Task: give the experimental result for NaCs2Co(NO2)6 (J2_1 or related).
Answer: unit cell a = 10.72 Å

Q: What unit cell has been measured for CuSe (P63/mmc, covellite type (B18))?
A: a = 3.94 Å, c = 17.25 Å.